Reported measurements

Researchers measured FeTe2 (within as-cast Ga19.6Te78.4Fe2 alloy, for Fe) and found that its quadrupole splitting is 0.46 mm/s.
When FePO4 (Pnma, η (heterosite), for Fe, 298 K) is measured, the quadrupole splitting is 1.512 mm/s.
Researchers measured Zn0.93Fe0.07O (P63mc, powder, zincite, as-milled, nominal composition, for Fe, 298 K) and found that its quadrupole splitting is 0.67 mm/s.
When CuFeO2 (magnetically ordered state, for Fe, 4.2 K) is measured, the quadrupole splitting is 0.62 mm/s.
When Fe2O3 (powder, hematite, magnetically split sextet, for Fe, 295 K) is measured, the quadrupole splitting is 0.23 mm/s.
When Fe5Ge3 (P63/mmc, B8_2, 2c site, e2qQ/2, printed negative, for Fe, 298 K) is measured, the quadrupole splitting is 0.54 mm/s.
Researchers measured Fe2W (P63/mmc, C14, for Fe, 298 K) and found that its quadrupole splitting is 0.24 mm/s.
Researchers measured NpAs2 (for Np, 4.2 K) and found that its quadrupole splitting is 23 mm/s.
When FeCO3 (siderite, octahedral Fe2+, for Fe, 298 K) is measured, the quadrupole splitting is 1.8 mm/s.
Researchers measured LiVTeO5 (for Te, 80 K) and found that its quadrupole splitting is 7.06 mm/s.
Researchers measured Fe3O4 (magnetite, stoichiometric, 491 kOe sextet, for Fe, 298 K) and found that its quadrupole splitting is 0.12 mm/s.
Researchers measured TeBr2 (at liquid nitrogen temperature, for Te) and found that its quadrupole splitting is 6.3 mm/s.